As measured, Li13Sn5 (chemical diffusion coefficient, not self-diffusion; maximum in phase, for Li, 688 K) is found to have a diffusion coefficient of 0.00076 cm²/s.